Cr (polycrystal, bcc) by measurement -> longitudinal speed of sound 6620 m/s